Measured properties

| composition | superconducting temperature [K], experimental |
|---|---|
| Tl1.5Ba2Ca2Cu3O9.5 (film, random Tl-1223/2223 intergrowth, onset, x about 0.5, granular film on YSZ) | 118 |
| Sr2RuO4 (residual resistivity ratio 1623) | 1.44 |
| La1.85Ba0.15CuO4 (I4/mmm, tetragonal K2NiF4 type, zero resistance) | 22 |
| Be22Mo (cubic, Be22Re type) | 2.51 |
| TaC | 11.4 |
| UAl2Si2 (Pm-3m, AuCu3 type, partly disordered) | 1.34 |
| Bi2Sr2CaCu2O8 (Bi-2212, oxygen content unspecified; sample with metallic Bi-O layers) | 80 |
| Mo6PrSe8 (hR15 (Mo6PbS8)) | 9.2 |
| HgBa2CaCu2O6 (Hg-1212) | 120 |
| MgB2 (P6/mmm, AlB2 type, approximate) | 40 |
| TlBa2Ca2Cu3O8.5 (Tl1223, mid-resistance) | 120 |
| La1.9Ba0.1CuO4 (polycrystal, diamagnetic onset) | 31 |
| HgBa2CaCu2O6 (Hg1212, approximate value) | 128 |
| MgB2 (film, 100 nm thick film, impurities or defects suspected) | 33.1 |
| DyMo6S8 (Chevrel) | 2.05 |
| Mo0.95Hf0.05C0.75 | 14.2 |
| Ti0.75Ta0.25 (Im-3m, β (bcc)) | 6 |
| MoN | 14.3 |
| SNBr0.4 (brominated polymeric (SN)x) | 0.35 |
| Tl2Ba2Ca3Cu4O12 (I4/mmm) | 108 |
| V3Pd (Pm-3n, A15) | 0.08 |
| La1.85Ba0.15CuO4 (K2NiF4 type, approximate, optimum doping) | 30 |
| Ru0.5Rh3.5Zr8 (approximate value) | 11 |
| YBa2Cu3O7 (film, 500 nm film, slightly oxygen deficient) | 88.9 |